Laboratory data

As measured, CaI2 (298 K) is found to have a standard entropy of 143 J/(mol K).

As measured, FeAl2O4 (hercynite, 298 K) is found to have a standard entropy of 117 J/(mol K).

As measured, KO2 (298.15 K) is found to have a standard entropy of 116.7 J/(mol K).

NaBO2 (298 K) was studied experimentally, and its standard entropy equals 74 J/(mol K).

Cs2O (298 K) was studied experimentally, and its standard entropy equals 146.86 J/(mol K).

As measured, CoBr2 (298 K) is found to have a standard entropy of 134 J/(mol K).

Ba (α, 298 K) was studied experimentally, and its standard entropy equals 62.4 J/(mol K).

As measured, CrB2 (298 K) is found to have a standard entropy of 38.95 J/(mol K).

PuC0.84 (298 K) was studied experimentally, and its standard entropy equals 74.8 J/(mol K).

ZrO2 (α, 298 K) was studied experimentally, and its standard entropy equals 50.36 J/(mol K).

As measured, NbO2 (α, 298 K) is found to have a standard entropy of 55.67 J/(mol K).

As measured, Ta (298 K) is found to have a standard entropy of 41.5 J/(mol K).

CaSO4(H2O)2 (gypsum, 298 K) was studied experimentally, and its standard entropy equals 193.9 J/(mol K).

Li (bcc, 298 K) was studied experimentally, and its standard entropy equals 28 J/(mol K).

CsBr (298 K) was studied experimentally, and its standard entropy equals 113 J/(mol K).

As measured, PbSe (recalculated from 673-873 K data, 298 K) is found to have a standard entropy of 106.7 J/(mol K).

As measured, Al2SiO5 (Pnnm, andalusite, optimised to fit calorimetry and reversal experiments, 298 K) is found to have a standard entropy of 91.396 J/(mol K).

Al4C3 (trigonal, 298.15 K) was studied experimentally, and its standard entropy equals 89 J/(mol K).

As measured, In2Te3 (298 K) is found to have a standard entropy of 238.6 J/(mol K).

As measured, BaCl2(H2O)2 (298 K) is found to have a standard entropy of 203.1 J/(mol K).

As measured, K2SiF6 (298 K) is found to have a standard entropy of 225.9 J/(mol K).

Ni (Debye extrapolation below 15.05 K, 298 K) was studied experimentally, and its standard entropy equals 30 J/(mol K).

TaC (Fm-3m, rock-salt, 298 K) was studied experimentally, and its standard entropy equals 42.3 J/(mol K).

HgS (metacinnabar, 298 K) was studied experimentally, and its standard entropy equals 84.1 J/(mol K).

As measured, Ag2S (298 K) is found to have a standard entropy of 144.08 J/(mol K).

As measured, Co(OH)2 (precipitated) is found to have a standard entropy of 79 J/(mol K).

Ti (298.15 K) was studied experimentally, and its standard entropy equals 30.63 J/(mol K).

As measured, CuSO4(H2O) (298 K) is found to have a standard entropy of 150 J/(mol K).

As measured, SrF2 (cubic) is found to have a standard entropy of 82 J/(mol K).

As measured, As4O6 (octahedral, 298 K) is found to have a standard entropy of 214.2 J/(mol K).

As measured, V2C (298 K) is found to have a standard entropy of 51 J/(mol K).

Al2SiO5 (Pnma, sillimanite, optimised to fit calorimetry and reversal experiments, 298 K) was studied experimentally, and its standard entropy equals 95.781 J/(mol K).